Measured properties

Measurements on U yield a Young's modulus of 205.94 GPa.

By experiment, one obtains for Pt (99.9% purity, 293 K) a Young's modulus of 173 GPa.

Measurements on Fe (polycrystal, full density) yield a Young's modulus of 208 GPa.

Measurements on Si yield a Young's modulus of 150 GPa.

Measurements on Pb(Zn0.31Nb0.62Ti0.07)O3 (1/s11 at constant field, perpendicular to poling axis) yield a Young's modulus of 14.8 GPa.

Measurements on Sn yield a Young's modulus of 44 GPa.

By experiment, one obtains for SiC (listed among synthetic fibers, 296 K) a Young's modulus of 410 GPa.

By experiment, one obtains for SiC (ceramic, sintered, typical grade) a Young's modulus of 390 GPa.

Measurements on Si3N4 (ceramic, engineering ceramic, tensile, 298 K) yield a Young's modulus of 304 GPa.

By experiment, one obtains for Mo (bcc, 293 K) a Young's modulus of 330 GPa.

By experiment, one obtains for Al6Si2O13 (Pbam, mullite) a Young's modulus of 250 GPa.

By experiment, one obtains for Au (polycrystal, 12.5 um diameter wire, fully recrystallized, average of widely scattered unloading values) a Young's modulus of 65 GPa.

By experiment, one obtains for MgAl2O4 (Fd-3m, ceramic, spinel) a Young's modulus of 284 GPa.

By experiment, one obtains for Si3B3N5C5 (amorphous, polymer-derived, bulk density 1.95 g/cm3) a Young's modulus of 127 GPa.

Measurements on Pt (annealed, 298 K) yield a Young's modulus of 164.6 GPa.

By experiment, one obtains for Ni (unmagnetised, soft, approximate value, 293 K) a Young's modulus of 199.5 GPa.

By experiment, one obtains for MgO (ceramic) a Young's modulus of 303.4 GPa.

By experiment, one obtains for Ge (Fd-3m, diamond, along [111]) a Young's modulus of 154.2 GPa.

Measurements on Se yield a Young's modulus of 24 GPa.

By experiment, one obtains for ZnO (ceramic, extrapolated to zero porosity, 298 K) a Young's modulus of 127 GPa.

Measurements on SiO2 (amorphous, film, deposited from TEOS) yield a Young's modulus of 70 GPa.

Measurements on W (along [111]) yield a Young's modulus of 392.27 GPa.

By experiment, one obtains for Ca10(PO4)6(OH)2 (film, hydroxyapatite, RF-sputtered (002)-textured coating under 800 nm thick on etched Ti, 2.5 mN load, nanoindentation) a Young's modulus of 147 GPa.

Measurements on V2AlC (film, magnetron sputtered, 35 eV ion bombardment, densified coating) yield a Young's modulus of 363 GPa.